compound, source, elastic constant C12 [GPa]
"KF (Fm-3m, NaCl type, 300 K)", experimental, 16
"U (α, 298 K)", experimental, 46.5
AgCl (295 K), experimental, 35.8
"NaCl (halite, 500 K)", experimental, 12.32
"LiCsSO4 (orthorhombic, 298 K)", experimental, 32.1
BaMgF4 (293 K), experimental, 28.7
NaCl, experimental, 13
"Kr (Fm-3m, fcc, adiabatic, low temperature)", experimental, 2.9
"LiNbO3 (R3c, congruent composition)", experimental, 55.6
"Fe (Im-3m, bcc)", experimental, 141
MgY (Pm-3m), experimental, 36.4
KCl (195 K), experimental, 6.58
RbH2AsO4, experimental, -18.9
KH2PO4, experimental, -5
LiF (280 K), experimental, 42.2
"CsBr (Pm-3m, CsCl structure, adiabatic, 298 K)", experimental, 8.3